Ag (at 492 nm) by measurement -> refractive index 0.123
K0.018Na0.167Ca0.815Al1.815Si2.185O8 (at 589 nm, plagioclase, natural, unheated, greatest principal value) by measurement -> refractive index 1.5772
Ca5Si6O16(OH)2(H2O)5 (at 589 nm, clinotobermorite, middle principal value) by measurement -> refractive index 1.58
Au (at 200 nm) by measurement -> refractive index 1.43
SiO2 (at 768 nm, quartz, in the basal plane, 296 K) by measurement -> refractive index 1.539
Ca3V10O28(H2O)16 (at 589 nm, greatest principal value) by measurement -> refractive index 1.82
Ba6Ti2Nb8O30 (at 435.8 nm, in the basal plane, 298 K) by measurement -> refractive index 2.448
PbF2 (film, evaporated film) by measurement -> refractive index 1.8
ZnO (P63mc, at 589 nm, wurtzite, along c, 298 K) by measurement -> refractive index 2.02
NaCaAlSi2O7 (at 589 nm, sodium melilite, along c) by measurement -> refractive index 1.575
Fe2(MoO4)3(H2O)8 (at 589 nm, ferrimolybdite, least principal value) by measurement -> refractive index 1.72
K2SiAl2O6 (at 589 nm, isometric) by measurement -> refractive index 1.54
NaI (Fm-3m, Tl-doped) by measurement -> refractive index 1.85
CaAl(PO4)(OH)2(H2O) (C2221, at 589 nm, foggite, middle principal value) by measurement -> refractive index 1.61
(H3O)4Ca2(UO2)2(PO4)4(H2O)5 (at 589 nm, pseudoautunite, least principal value) by measurement -> refractive index 1.541
CaV12O30(H2O)14 (at 589 nm, fernandinite, single tabulated value) by measurement -> refractive index 2.05
Be3Al2(SiO3)6 (at 589.3 nm, beryl, emerald, approximate, varies between samples, along c) by measurement -> refractive index 1.575
B (at 450 nm) by measurement -> refractive index 3.44
TiO2 (P42/mnm, at 671 nm, rutile, in the basal plane) by measurement -> refractive index 2.5671
KNbO3 (at 488 nm, middle principal value) by measurement -> refractive index 2.3526
(CaSiO3)(CaCO3)(CaSO4)(H2O)15 (at 589 nm, thaumasite, relative to air, along c) by measurement -> refractive index 1.467
K2MgSi5O12 (at 589 nm, α, isometric) by measurement -> refractive index 1.501
Ca3Fe2(GeO4)3 (at 589 nm) by measurement -> refractive index 1.962
Mg3Si4O10(OH)2 (powder, talc, pigment, single average value) by measurement -> refractive index 1.57